Values from experiment

- NaAl11O17 (β-alumina): density (measured) 3.31 g/cm³
- Pb0.92La0.08Zr0.7Ti0.3O3 (ceramic): density (measured) 7.8 g/cm³
- W (Pm-3n, β-W (A15), X-ray density, calculated as W3W): density (measured) 18.94 g/cm³
- Cu5Si (cubic): density (measured) 7.9 g/cm³
- Ti60Be35Si5 (amorphous, melt-spun metallic glass ribbon): density (measured) 3.9 g/cm³
- BaCa2Al6Si9O30(H2O)2 (armenite): density (measured) 2.77 g/cm³
- LiBF4: density (measured) 1.967 g/cm³
- PtAs2 (Pa-3, pyrite, 298 K): density (measured) 10.778 g/cm³
- Hg6Cl3O(OH) (Ia-3d, eglestonite, natural mineral specimen): density (measured) 8.45 g/cm³
- SiC (α): density (measured) 3.217 g/cm³
- ZnAl2Te4 (defect chalcopyrite or defect stannite, 298 K): density (measured) 4.91 g/cm³
- NaAl3(SO4)2(OH)6 (R3m, natroalunite, 298 K): density (measured) 2.821 g/cm³